## Gd2O2S
Experimental results
density: 7.34 g/cm³

## Al (X-ray density from lattice parameter)
Experimental results
density: 2.6987 g/cm³